Values from experiment

By experiment, one obtains for Fe (Fm-3m, fcc, for Fe) an activation energy of diffusion of 3.1 eV.
By experiment, one obtains for Nb (Im-3m, bcc, for O) an activation energy of diffusion of 1.1669 eV.
Measurements on SiO2 (amorphous, for Au) yield an activation energy of diffusion of 0.8 eV.
Measurements on CdS (fast component, for Zn, 993 to 1273 K) yield an activation energy of diffusion of 0.66 eV.
Measurements on Tl2Se (polycrystal, in vacuum, for Tl, 423 to 573 K) yield an activation energy of diffusion of 0.61 eV.
Measurements on Pb (for Cu) yield an activation energy of diffusion of 0.349 eV.
By experiment, one obtains for ZnTe (Te-saturated crystals, for Te, 1023 to 1243 K) an activation energy of diffusion of 3.8 eV.
By experiment, one obtains for Li2SO4 (fcc, high-temperature phase, for Li) an activation energy of diffusion of 0.34 eV.
Measurements on Ni (for Ti) yield an activation energy of diffusion of 2.66 eV.
Measurements on InAs (for Sn) yield an activation energy of diffusion of 1.2 eV.
By experiment, one obtains for Mg2SiO4 (MgO buffered, for Mg, along [100], 1373 to 1658 K) an activation energy of diffusion of 3.13 eV.
By experiment, one obtains for MgO (Fm-3m, rocksalt, doped with 900 ppm Ca, for Cr) an activation energy of diffusion of 2.82 eV.
Measurements on GaSb (for Cd) yield an activation energy of diffusion of 0.72 eV.
Measurements on TiO2 (rutile, for O) yield an activation energy of diffusion of 3.1 eV.
By experiment, one obtains for Ta (bcc, for Ta) an activation energy of diffusion of 4 eV.
By experiment, one obtains for YH1.63 (intermediate-temperature region, from jump frequency, for H, 465 to 600 K) an activation energy of diffusion of 0.877 eV.
Measurements on VH1.8 (for H, 73 to 300 K) yield an activation energy of diffusion of 0.11 eV.
Measurements on Si (for H) yield an activation energy of diffusion of 0.5 eV.
Measurements on Fe (γ, for Fe, 1183 to 1663 K) yield an activation energy of diffusion of 2.96 eV.
Measurements on Si (self-diffusion, single Arrhenius fit, for Si) yield an activation energy of diffusion of 4.73 eV.
By experiment, one obtains for LiF (lattice diffusion, for F) an activation energy of diffusion of 2.1972 eV.
Measurements on Xe (solid, for Xe) yield an activation energy of diffusion of 0.321 eV.
Measurements on Fe (Fm-3m, γ, for C) yield an activation energy of diffusion of 1.5339 eV.
Measurements on Mg (P63/mmc, hcp, for Mg, along c, 773 to 903 K) yield an activation energy of diffusion of 1.44 eV.
By experiment, one obtains for Si (for As) an activation energy of diffusion of 4.3 eV.
Measurements on GaAs (low concentration limit, minimized vapor loss, for S) yield an activation energy of diffusion of 1.63 eV.
By experiment, one obtains for Ag2S (for Ag) an activation energy of diffusion of 0.3946 eV.
Measurements on Si (transient enhanced diffusion by trapped interstitials, supersaturated implanted SPE-regrown layer, not equilibrium, for Sb) yield an activation energy of diffusion of 1.8 eV.
Measurements on Si (low dopant concentration, for B) yield an activation energy of diffusion of 3.7 eV.
By experiment, one obtains for Nb (bcc, for O) an activation energy of diffusion of 1.2 eV.
Measurements on NaCl (impurity diffusion in saturation limit, for Cd) yield an activation energy of diffusion of 0.86 eV.
Measurements on InP (bulk section of profile, for Au, 873 to 1093 K) yield an activation energy of diffusion of 0.48 eV.